| formula | unit cell, experimental |
|---|---|
| Rb0.62Cs0.38MnF3 (cubic, solid solution limit, quenched from 700 C) | a = 4.3 Å |
| Y (P63/mmc, A3) | a = 3.64 Å, c = 5.76 Å |
| Fe (Im-3m, δ (bcc), 1728 K) | a = 2.93 Å |
| ErSF (P4/nmm, powder, α (PbFCl type)) | a = 3.74 Å, c = 6.78 Å |
| Mg2Al2SiO5(OH)4 (amesite-2H2, triclinic C1 cell, natural specimen) | a = 5.307 Å, b = 9.195 Å, c = 14.068 Å |
| In2S3 (β) | a = 10.72 Å |
| Mg2Pb (cF12) | a = 6.81 Å |
| S (γ) | a = 13.96 Å, b = 13.05 Å, c = 9.26 Å |
| FePd (P4/mmm, CuAu I type (L1_0)) | a = 3.852 Å, c = 3.723 Å |
| HfC (Fm-3m, NaCl type) | a = 4.644 Å |
| YBa2Cu3O7 (film, bottom layer, PLD on SrTiO3 at 861 C, cation disorder) | c = 11.739 Å |
| Na2IrF6 (powder, hexagonal) | a = 9.34 Å, c = 5.14 Å |
| Pb5Sb4S11 (boulangerite) | a = 21.56 Å, b = 23.51 Å, c = 8.09 Å |
| Co64V15Si8Al13 (Fm-3m, powder, L2_1, 298 K) | a = 5.703 Å |
| Pb(BrO3)2(H2O) | a = 8.952 Å, b = 7.709 Å, c = 9.379 Å |
| LuFe2O4 (R-3m) | a = 3.441 Å, c = 25.28 Å |
| Cu6.861In2.691Sb (orthorhombic) | a = 5.181 Å, b = 7.415 Å, c = 8.573 Å |
| Mn12Si5 (body-centred tetragonal) | a = 8.9 Å, c = 5 Å |
| Y2.838Yb0.162Al5O12 (Ia-3d, garnet, temperature gradient technique grown, 5.4 at.% Yb) | a = 12.007 Å |
| TiP (room-temperature form, similar to NiAs) | a = 3.487 Å |
| TbNi4Au (F-43m, powder, MgSnCu4 type) | a = 7.074 Å |
| Si (Si (III), bcc, metastable at atmospheric pressure, recovered after decompression) | a = 6.636 Å |
| NaAl(SiO3)2(H2O) (analcite, cubic) | a = 13.733 Å |
| Mn (α, 293 K) | a = 8.914 Å |